Reported measurements

AgPbSbS3 (P21/c, at 640 nm, freieslebenite, R1, lower reflectance of anisotropic section) by measurement -> reflectance 35 %
CoAs2 (at 546 nm, safflorite, R2, higher polarised reflectance, natural mineral, may contain Fe and Ni) by measurement -> reflectance 54.6 %
NiS (at 589 nm, millerite) by measurement -> reflectance 54 %
Cr (film, at 220 nm, normal incidence, mirror coating) by measurement -> reflectance 40.5 %